Values from experiment

Al (extrapolated to 0 K, 0 K) by measurement -> bulk modulus 78 GPa
Ti (hexagonal) by measurement -> bulk modulus 105 GPa
Zn2Si2O6 (P21/c, high-pressure P21/c clinopyroxene, K0 of high-pressure phase) by measurement -> bulk modulus 68 GPa
CsCl (isothermal, 298 K) by measurement -> bulk modulus 16.69 GPa
Nb2AlC (MAX phase) by measurement -> bulk modulus 209 GPa
YbS (powder, isothermal, pressure derivative assumed 4) by measurement -> bulk modulus 60 GPa
GaFeO3 (Pna21, Pc2_1n) by measurement -> bulk modulus 226 GPa
ZnS (β) by measurement -> bulk modulus 76.6 GPa